Reported measurements

formula, source, activation energy of diffusion [eV]
"Si (substitutional mechanism, for B)", experimental, 3.51
"Si (mean of several published measurements, for Sb)", experimental, 4.02
CoO (for Co), experimental, 1.4961
"SiO2 (amorphous, for He, 573 to 1273 K)", experimental, 0.29
"Cu3Sb (ordered A3B structure, bcc when disordered, for Cu)", experimental, 0.31
"HgTe (for Te, 473 to 673 K)", experimental, 1.4
Si (for Ga), experimental, 4.1
"Mo (Im-3m, bcc, for Mo)", experimental, 4.5
Fe (for Cu), experimental, 2.6427
"InAs (for Sn, 873 to 1173 K)", experimental, 1.17
"Nb (above 0 C, dilute H limit, for H)", experimental, 0.106
"Si (buried Sb layer, B-doped epitaxial layer and substrate, for Sb, 1423 to 1528 K)", experimental, 4.3971
"Tl2Se (polycrystal, in vacuum, for Se, 423 to 573 K)", experimental, 0.58
"SiO2 (amorphous, network diffusion, not molecular O2, for O)", experimental, 3.06
"Pd (fcc, low H concentration, for H, 230 to 900 K)", experimental, 0.23
"Si (vacancy diffusion, for P)", experimental, 3.69
"InSb (for In, 748 to 790 K)", experimental, 4.3
"Si (effective diffusivity of interstitial, kick-out mechanism, highly dislocated Si, for Pt, 1223 to 1473 K)", experimental, 1.79
"NiO (bulk (lattice) diffusion, for Co)", experimental, 2.35
"Si (for As, 1373 to 1623 K)", experimental, 4.2324
"GaAs (p-type, Zn-doped 3.4e19 cm-3, for Mn, 1223 to 1373 K)", experimental, 1.24
Si (for S), experimental, 2.2
Si (for Al), experimental, 3.47
"Ge (low dopant concentration, for Tl)", experimental, 3.42